Experimental results

When Ca(BO2)2 (orthorhombic) is measured, the melting point is 1160 °C.
Researchers measured SO2 and found that its melting point is -75 °C.
When S (β (monoclinic)) is measured, the melting point is 115 °C.
When GaSb (F-43m, sphalerite) is measured, the melting point is 710 °C.
Researchers measured RbNiCl3 and found that its melting point is 718 °C.
When SnS (herzenbergite) is measured, the melting point is 880 °C.
When Rb3GaF6 (δ) is measured, the melting point is 952 °C.
Researchers measured Ni0.475Al0.525 (Pm-3m, B2) and found that its melting point is 1620 °C.
When NiCl2 (CdCl2 type) is measured, the melting point is 1000 °C.
When Mg2SiO4 (Pnma, forsterite) is measured, the melting point is 1890 °C.
Researchers measured GeI4 and found that its melting point is 145 °C.
When Zr (β) is measured, the melting point is 1850 °C.
When Nd6Ga3.333Se14 (incongruent) is measured, the melting point is 1230 °C.
When Ba2B2O5 is measured, the melting point is 1050 °C.
Researchers measured CaCl2(H2O)6 (P-31m, trigonal) and found that its melting point is 30 °C.
Researchers measured In (tetragonal) and found that its melting point is 157 °C.
Researchers measured CaAl2Si2O8 (anorthite, congruent) and found that its melting point is 1550 °C.
When YbPbTe2 (congruent; existence of compound disputed) is measured, the melting point is 1080 °C.
When Cu2S is measured, the melting point is 1120 °C.
When Hg2SnS2Br2 (monoclinic, incongruent) is measured, the melting point is 292 °C.
Researchers measured As2S3 (listed as liquidus temperature) and found that its melting point is 310 °C.
When K3AlF6 is measured, the melting point is 985 °C.
Researchers measured CeAl4 (β, incongruent) and found that its melting point is 1240 °C.
When Mo (bcc) is measured, the melting point is 2630 °C.